- KRb2C60 (Fm-3m, fcc): superconducting temperature (lab-measured) 24 K
- Tl2Ba2CaCu2O8 (Tl-2212): superconducting temperature (lab-measured) 111 K
- MgB2: superconducting temperature (lab-measured) 40 K
- Hg2Ba2Ca2Cu3O10 (Hg-2223, highest reported, ideal formula): superconducting temperature (lab-measured) 45 K
- DyNi2B2C (I4/mmm, LuNi2B2C type): superconducting temperature (lab-measured) 6.4 K
- Bi (film, thin film; bulk not superconducting at ambient pressure): superconducting temperature (lab-measured) 6 K
- Ta5Mo20W20Re35Ru20 (P42/mnm, σ): superconducting temperature (lab-measured) 5.69 K
- UBe13: superconducting temperature (lab-measured) 0.854 K